In the laboratory, Ca0.52Na0.48Al1.52Si2.48O8 (at 589 nm, labradorite, triclinic, greatest principal value) shows a refractive index of 1.563.

In the laboratory, Al12(VO)2V6O35(H2O)30 (at 589 nm, satpaevite, least principal value) shows a refractive index of 1.676.

In the laboratory, MgF2 (at 589 nm, middle principal value) shows a refractive index of 1.377.

In the laboratory, (NH4)2HPO4 (at 589 nm, least principal value) shows a refractive index of 1.468.

According to lab measurements, (PbO)3(UO3)5(P2O5)2(H2O)12 (at 589 nm, dewindtite, middle principal value) has a refractive index of 1.763.

According to lab measurements, CaMg(CO3)2 (at 589 nm, dolomite, along c) has a refractive index of 1.503.

According to lab measurements, ZrO2 (at 587.566 nm, cubic, yttria-stabilised cubic zirconia, 298 K) has a refractive index of 2.1588.

In the laboratory, LiNbO3 (at 404.63 nm, grown from congruent melt, Li/Nb = 0.946, along c, 297.5 K) shows a refractive index of 2.326.

In the laboratory, Cs4Th(NCS)8(H2O)2 (P21/c, at 589 nm, monoclinic, greatest principal value) shows a refractive index of 1.754.

In the laboratory, Fe (film, at 670 nm, electrolytically deposited) shows a refractive index of 3.12.

In the laboratory, PbCl2 (at 589 nm, orthorhombic, least principal value, 298 K) shows a refractive index of 2.199.

In the laboratory, KGd(WO4)2 (C2/c, at 1180 nm, monoclinic, greatest principal value) shows a refractive index of 2.026.

According to lab measurements, Cu2B2O4Cl2(H2O)4 (at 589 nm, bandylite, single listed value) has a refractive index of 1.692.

According to lab measurements, Ba2NaNb5O15 (at 632.8 nm, orthorhombic, middle principal value, 298 K) has a refractive index of 2.3205.

According to lab measurements, Si (below the absorption edge) has a refractive index of 3.4.

According to lab measurements, CeO2 (film, at 250 nm) has a refractive index of 2.56.